{"formula": "Co (273 K)", "source": "measured", "resistivity [μΩ cm]": 7.25}